Experimental results

formula & method & longitudinal speed of sound [m/s] \\
\hline
Li2SO4(H2O) (Y-cut, thickness mode, along b) & experiment & 5470 \\
Be (P63/mmc, hcp) & experiment & 12600 \\
Sn (293 K) & experiment & 3300 \\
K4Fe(CN)6(H2O)3 (along [101], 293 K) & experiment & 4108 \\
LiNbO3 (along a) & experiment & 6550 \\
W (body-centered cubic) & experiment & 5174 \\
LiGaO2 (mm2, piezoelectrically stiffened, thickness-extensional mode, along c) & experiment & 6260 \\
Ti2SC (211 MAX phase) & experiment & 8200 \\
V (Im-3m, bcc) & experiment & 6000 \\
Ca (Fm-3m, α (Cu type, fcc)) & experiment & 4180 \\